{"formula": "Li2CdSnS4 (orthorhombic)", "source": "experimental", "band gap [eV]": 3.26}
{"formula": "SiC (4H, 298 K)", "source": "experimental", "band gap [eV]": 3.27}
{"formula": "GaAs0.35P0.65 (indirect, 300 K)", "source": "experimental", "band gap [eV]": 2.06}
{"formula": "ZnS (bulk, from absorption at 350 nm)", "source": "experimental", "band gap [eV]": 3.5}
{"formula": "TiO2 (rounded value quoted jointly for TiO2 and SrTiO3)", "source": "experimental", "band gap [eV]": 3.0}
{"formula": "AlAs (indirect, 0 K)", "source": "experimental", "band gap [eV]": 2.24}
{"formula": "Na2Ga2GeS6 (orthorhombic)", "source": "experimental", "band gap [eV]": 3.29}
{"formula": "Sb2Te3 (thermal gap, slowly crystallized samples; zero gap also reported)", "source": "experimental", "band gap [eV]": 0.3}
{"formula": "CuCl (direct)", "source": "experimental", "band gap [eV]": 3.5}
{"formula": "RbCuTeS3", "source": "experimental", "band gap [eV]": 1.95}
{"formula": "PbTe (Fm-3m, NaCl type, indirect, extrapolated to 0 K, provisional evaluation, infrared absorption edge, 0 K)", "source": "experimental", "band gap [eV]": 0.18}
{"formula": "BiCuTeO (approximate)", "source": "experimental", "band gap [eV]": 0.4}
{"formula": "KTaO3 (Pm-3m, cubic perovskite, second of two analyses of same data, Faraday effect, 286 K)", "source": "experimental", "band gap [eV]": 3.62}
{"formula": "SnS (indirect)", "source": "experimental", "band gap [eV]": 1.2}
{"formula": "SnSe2 (indirect)", "source": "experimental", "band gap [eV]": 1.0}
{"formula": "Te (4.2 K)", "source": "experimental", "band gap [eV]": 0.34}